Q: What unit cell has been measured for MoN (Fm-3m, film, B1, after annealing at 6 GPa and 1200 C, minority phase)?
A: a = 4.24 Å.

Task: give the experimental result for Sr3Al12Pr10Si18O18N36 (cubic).
Answer: unit cell a = 13.35 Å